Reported measurements

composition & method & diffusion prefactor D0 [cm²/s] \\
\hline
CuI (powder, α and β, for I, 643 to 773 K) & experiment & 7.5 \\